formula & method & Debye temperature [K] \\
\hline
Cu (from T^3 law at very low T, calorimetric) & experiment & 338 \\
Mg1.6Fe0.4SiO4 (α (olivine), mean from high-temperature heat capacity, 350-700 K, calorimetric, 350 to 700 K) & experiment & 885 \\
Cs2S2O6 (hexagonal, Hill average, from room-temperature elastic constants, elastic, 293 K) & experiment & 180.2 \\
Sc (P63/mmc, hcp (alpha), 0 K) & experiment & 345.3 \\
EuTe (calorimetric) & experiment & 150 \\
Sm (elastic, 298 K) & experiment & 165 \\
Sn (tetragonal, from specific heat at T near half the Debye temperature, calorimetric) & experiment & 140 \\
KBr (low-temperature limit, calorimetric) & experiment & 174 \\
Ni (limit as T approaches 0 K) & experiment & 450 \\
Zn (from measurements near half the Debye temperature) & experiment & 250 \\
KTaO3 (cubic perovskite, low-temperature limit, elastic) & experiment & 594 \\
Zr (P63/mmc, hcp, from specific heat between θ/2 and θ, calorimetric) & experiment & 250 \\
Ta & experiment & 264 \\
Fe (from low-temperature T^3 law, calorimetric) & experiment & 455 \\
MgAl2O4 (Fd-3m, spinel) & experiment & 850 \\
Ag (best fit of Debye curve to heat capacity over the range, calorimetric, 35 to 873 K) & experiment & 215 \\
Ga2O3 (β, Debye model fit, Sn-doped, calorimetric) & experiment & 738 \\
Ba24Ge100 (type-IX clathrate, calorimetric) & experiment & 310 \\
Mn (fitted to heat capacity near half the Dulong-Petit value, calorimetric) & experiment & 400 \\
Pb (resistivity) & experiment & 92 \\
As (effective value at T near half the Debye temperature, calorimetric) & experiment & 275 \\
Sr (resistivity) & experiment & 100 \\
Eu (Im-3m, bcc) & experiment & 127 \\
RbBr & experiment & 150 \\
LiI (Fm-3m, NaCl structure, from room-temperature elastic constants, elastic, 298 K) & experiment & 177 \\
NaI (Fm-3m, NaCl type, calorimetric) & experiment & 203 \\
Si & experiment & 636 \\
Ba (low temperature) & experiment & 110 \\
Hf (calorimetric, 0 K) & experiment & 256 \\
CdF2 (Fm-3m, fluorite, calorimetric) & experiment & 328.5 \\
Hf (from low-temperature specific heat, high-purity sample, calorimetric) & experiment & 248 \\
K (best overall fit to heat capacity data, calorimetric) & experiment & 91 \\